Table 1. Band gap of some solids
Material	Eg (eV)
sodium orthothiostannate (Na4SnS4)	3.25
Na6Pb3(PS4)4	2.7
sodium bromate	4.85
NaInSnS4	2.4